Values from experiment

compound	refractive index (experimental)
NaF (at 1200 nm, 293 K)	1.3205
CoSeO4(H2O)6 (at 589 nm, monoclinic, least principal value)	1.47
MgCr2O4 (at 589 nm, magnesiochromite, synthetic end member)	1.9
SiC (P63mc, at 500 nm, 6H, in the basal plane, 298 K)	2.686
MgHBO3 (C2221, at 589 nm, szaibelyite, middle principal value)	1.646
SiO2 (at 589 nm, quartz, prasiolite (heat-treated green quartz), in the basal plane)	1.544
AlAs (F-43m, at 820 nm, sphalerite)	3
TiO2 (P42/mnm, at 580 nm, rutile, in the basal plane)	2.62
NaCa2Al5Si5O20(H2O)6 (at 589 nm, thomsonite, greatest principal value)	1.54
BaAl3(PO4)2(OH)5(H2O) (at 589 nm, gorceixite, in the basal plane)	1.625
Na3AlF6 (film, vapour-deposited film, visible light near 500 nm)	1.35
CaZn2Si2O7(H2O) (at 589 nm, junitoite, greatest principal value)	1.672
CaWO4 (at 589 nm, scheelite, single value for anisotropic crystal)	1.92
CaAl12O19 (at 589 nm, along c)	1.752
CaAl2O4 (at 589 nm, monoclinic, middle principal value)	1.655
Fe2O3 (R-3c, at 671 nm, hematite, greatest principal value)	3.01
Ca2Al2O5(H2O)4 (at 589 nm, in the basal plane)	1.565
CaCO3 (Pnma, at 589 nm, aragonite, vibration along b, greatest principal value)	1.686
CaSi3Al2O10(H2O)5 (at 589 nm, levynite, in the basal plane)	1.496
CaC2O4(H2O) (P21/c, at 589 nm, whewellite, greatest principal value)	1.649
InAs0.8P0.2 (at 5000 nm)	3.38
ZnS (approximate, infrared)	2.25
AlAs (at photon energy near the band gap, 300 K)	3.2
MgAlBO4 (at 589 nm, sinhalite, mean of highest and lowest indices)	1.686